Laboratory data

composition	microindentation hardness (experimental) [kgf/mm²]
Bi0.368Sb0.632 (polycrystal, 10 g load, homogeneous grains, melt cooled at 10000 deg/min, 298 K)	103
TiB2 (P6/mmm, C32, hexagonal, 50 g load)	3480
NbB2 (P6/mmm, AlB2 type)	2600
NiTeSe (P-3m1, kitkaite)	110
ZrAl2 (hexagonal)	445
Cr23C6 (load 100 g)	1660
Mo (100 g load)	190
Al0.9931Si0.0069 (polycrystal, solid-solution grain in air-cooled alloy, composition from hardness calibration curve, 298 K)	34